Q: What unit cell has been measured for Ba(Y0.67W0.33)O3 ((NH4)3FeF6 type)?
A: a = 8.37 Å.

Q: What unit cell has been measured for Zn4Be3(SiO4)3S (genthelvite)?
A: a = 8.11 Å.